The band gap of Sc2O3 is around 6.0 eV. For Sc3CoC4, the band gap is zero.